{"formula": "Pd0.4Ag0.6", "source": "measured", "density [g/cm³]": 11}
{"formula": "PdF2", "source": "measured", "density [g/cm³]": 5.76}
{"formula": "Gd2O2S (Tb-activated phosphor)", "source": "measured", "density [g/cm³]": 7.3}
{"formula": "TiO2 (tetragonal, theoretical (fully dense))", "source": "measured", "density [g/cm³]": 4.25}
{"formula": "SbF3 (288 to 298 K)", "source": "measured", "density [g/cm³]": 4.38}
{"formula": "OsSi (Pm-3m, CsCl type)", "source": "measured", "density [g/cm³]": 13.98}
{"formula": "Sn (at STP)", "source": "measured", "density [g/cm³]": 7.31}
{"formula": "Ni (99.95% pure)", "source": "measured", "density [g/cm³]": 8.91}
{"formula": "AlN (ceramic, purity above 97%)", "source": "measured", "density [g/cm³]": 3.3}
{"formula": "HgI2 (tetragonal)", "source": "measured", "density [g/cm³]": 6.28}
{"formula": "Al2O3 (ceramic, sintered, typical value)", "source": "measured", "density [g/cm³]": 3.98}
{"formula": "Li7Sn2 (Cmmm, orthorhombic, directly measured density)", "source": "measured", "density [g/cm³]": 2.99}
{"formula": "H2MoO4", "source": "measured", "density [g/cm³]": 3.11}
{"formula": "NaI(H2O)2 (P-1, X-ray density)", "source": "measured", "density [g/cm³]": 2.47}
{"formula": "Al2O3 (γ)", "source": "measured", "density [g/cm³]": 3.66}
{"formula": "Mg6Cr2(OH)16CO3(H2O)4 (stichtite)", "source": "measured", "density [g/cm³]": 2.2}
{"formula": "NaNO3 (soda niter, mineral specific gravity)", "source": "measured", "density [g/cm³]": 2.29}
{"formula": "Rh2Ge (Pnma, PbCl2 type)", "source": "measured", "density [g/cm³]": 11.4}
{"formula": "FeS2 (marcasite)", "source": "measured", "density [g/cm³]": 4.8}
{"formula": "HgS", "source": "measured", "density [g/cm³]": 8.09}
{"formula": "CeO2 (theoretical full density)", "source": "measured", "density [g/cm³]": 7.1}
{"formula": "La14V6CuO36.5 (P-1, X-ray density, calculated for O37 cell content, 173 K)", "source": "measured", "density [g/cm³]": 5.361}
{"formula": "Ca2RhH5 (Fm-3m, fluorite-type metal lattice)", "source": "measured", "density [g/cm³]": 3.4}
{"formula": "NaCl (Ag-activated scintillator)", "source": "measured", "density [g/cm³]": 2.17}
{"formula": "HgAl2Te4 (I-4, defect chalcopyrite, structure assignment marked uncertain)", "source": "measured", "density [g/cm³]": 5.81}
{"formula": "Au", "source": "measured", "density [g/cm³]": 19.5}
{"formula": "Sb (printed as specific gravity)", "source": "measured", "density [g/cm³]": 6.73}
{"formula": "Al2O3 (ceramic, bulk density of ceramic product)", "source": "measured", "density [g/cm³]": 3.97}
{"formula": "Er2S3 (δ)", "source": "measured", "density [g/cm³]": 6.21}
{"formula": "BN (hexagonal, theoretical)", "source": "measured", "density [g/cm³]": 2.25}
{"formula": "CaSO4(H2O)2 (gypsum, specific gravity of mineral)", "source": "measured", "density [g/cm³]": 2.32}
{"formula": "NaH2AsO4(H2O) (orthorhombic)", "source": "measured", "density [g/cm³]": 2.535}